{"formula": "NH4Al(SO4)2(H2O)12 (at 214 nm, alum)", "source": "experimental", "refractive index": 1.5}
{"formula": "AlP (F-43m, zincblende, at band-gap photon energy, 298 K)", "source": "experimental", "refractive index": 3}
{"formula": "AgNO3 (at 589 nm)", "source": "experimental", "refractive index": 1.7}
{"formula": "SiO2 (at 589 nm, tridymite, mean index)", "source": "experimental", "refractive index": 1.5}
{"formula": "CoF3 (at 589 nm, greatest principal value)", "source": "experimental", "refractive index": 1.7}
{"formula": "KNO3 (at 589 nm, niter, greatest principal value)", "source": "experimental", "refractive index": 1.5}
{"formula": "SrCl2(H2O)6 (P-3, in the basal plane)", "source": "experimental", "refractive index": 1.5}
{"formula": "La2(SO4)3(H2O)9 (at 589 nm, in the basal plane)", "source": "experimental", "refractive index": 1.6}
{"formula": "Ho2O3", "source": "experimental", "refractive index": 2}
{"formula": "CdS (P63mc, at 589 nm, greenockite, natural mineral, along c)", "source": "experimental", "refractive index": 2.5}
{"formula": "Al (at 600 nm)", "source": "experimental", "refractive index": 0.97}
{"formula": "Cr (film, at 550 nm, indicative, varies with preparation)", "source": "experimental", "refractive index": 3.1}
{"formula": "CoPu(NO3)6(H2O)8 (at 589 nm, middle principal value)", "source": "experimental", "refractive index": 1.6}
{"formula": "NaAlSiO4 (at 589 nm, carnegieite (triclinic), middle principal value)", "source": "experimental", "refractive index": 1.5}
{"formula": "HfO2 (at 589 nm)", "source": "experimental", "refractive index": 2.1}
{"formula": "KCl (at 10018.4 nm, sylvite, 291 K)", "source": "experimental", "refractive index": 1.5}
{"formula": "KBrO3 (at 589 nm, along c)", "source": "experimental", "refractive index": 1.5}
{"formula": "CdGeP2 (at 10600 nm, along c)", "source": "experimental", "refractive index": 3.2}
{"formula": "LiAl6(Si7Al)O20(OH)10 (at 589 nm, lunijianlaite, middle principal value)", "source": "experimental", "refractive index": 1.6}
{"formula": "CaSiO3 (at 589 nm, wollastonite, single value listed for anisotropic crystal)", "source": "experimental", "refractive index": 1.6}
{"formula": "CaMgSi2O6 (at 589 nm, diopside, middle principal value)", "source": "experimental", "refractive index": 1.7}
{"formula": "CaTiSiO5 (at 589 nm, titanite, yellow light, least principal value)", "source": "experimental", "refractive index": 1.9}
{"formula": "Rh (at 660 nm)", "source": "experimental", "refractive index": 1.8}
{"formula": "AlN (film, at 550 nm, sputtered at 40% nitrogen, 298 K)", "source": "experimental", "refractive index": 2}